Measured properties

Task: give the experimental result for S (lower of two allotrope values, 293 K).
Answer: density 2 g/cm³

Q: What density has been measured for ZnSeO3 (α)?
A: 3.9 g/cm³.

Q: What density has been measured for Sb (R-3m, antimony, rhombohedral, calculated from X-ray cell)?
A: 6.7 g/cm³.

Q: What density has been measured for La (hcp)?
A: 6.2 g/cm³.

Task: give the experimental result for CaF2 (293 K).
Answer: density 3.2 g/cm³

Q: What density has been measured for CoAsS (P213, cobaltite, NiSbS type, 298 K)?
A: 6.3 g/cm³.

Q: What density has been measured for TaB2?
A: 12 g/cm³.

Q: What density has been measured for Ge (833 K)?
A: 5.3 g/cm³.

Task: give the experimental result for NaAlSi3O8 (albite, specific gravity).
Answer: density 2.6 g/cm³

Task: give the experimental result for Mg7Si3O12F2 (fluor-humite).
Answer: density 3.2 g/cm³

Q: What density has been measured for W2C (hexagonal)?
A: 17 g/cm³.

Q: What density has been measured for Sb (trigonal, 293 K)?
A: 6.6 g/cm³.

Task: give the experimental result for Sr0.98AlEu0.02Si4N7 (β, monoclinic, calculated from lattice parameters).
Answer: density 3.5 g/cm³

Q: What density has been measured for SrS (Fm-3m, NaCl type)?
A: 3.7 g/cm³.

Task: give the experimental result for LaErPbSi2S8 (trigonal, calculated from X-ray cell).
Answer: density 4.5 g/cm³

Task: give the experimental result for Cs3Yb(SO4)3 (R3c, rhombohedral).
Answer: density 4 g/cm³